Laboratory data

compound, source, heat capacity [J/(mol K)]
MoO2 (298 K), measured, 55.98
TlHF2 (298.15 K), measured, 88.91
"Th(NO3)4(H2O)5 (orthorhombic, 298 K)", measured, 480.82
Pd (298 K), measured, 26.03
"USi3 (ceramic, sintered, about 1 wt% W impurity, 323 K)", measured, 98.4
"B (crystalline, 298 K)", measured, 11.2
CrO3 (298 K), measured, 69
"SiC (ceramic, engine ceramic)", measured, 25.2
"Ag (approximate, constant pressure)", measured, 25.3
CsI (298 K), measured, 51.87
KBr (298 K), measured, 52.3
"Ag (polycrystal, as-cast)", measured, 25
"Mg2SiO4 (forsterite, 298 K)", measured, 118.61
"Cu (mean over 0 to 100 °C, 273 to 373 K)", measured, 24.8
Na2Ti2O5 (298.15 K), measured, 193.4
Mg(OH)2 (298 K), measured, 77.03
Ru (298.15 K), measured, 23.705
CuSO4 (298.15 K), measured, 98.5
"S (rhombic, mean over 0-32 C, 273 to 305 K)", measured, 23.06
Cr2O3 (298 K), measured, 118.74
"NaCl (Fm-3m, rock salt, 273 K)", measured, 52.48
AlCl3 (298 K), measured, 89.1
"Sb (grey, 298 K)", measured, 25.2
"MnO2 (pyrolusite, 293.95 K)", measured, 56.7
"Ce2O3 (α, sample composition listed as Ce2O3.33, 298.15 K)", measured, 114.8
"Sr (Fm-3m, fcc, 293 K)", measured, 26.8
V2O5 (298 K), measured, 127.7
Mn2O3 (298 K), measured, 98.8
"AuMg (mean over 17-100 C, 290 to 373 K)", measured, 49.8
"KAl2(AlSi3O10)(OH)2 (muscovite, 298.15 K)", measured, 325.99
Cs2O (298 K), measured, 76
"Ca2SiO4 (Pnma, γ, 298 K)", measured, 126.8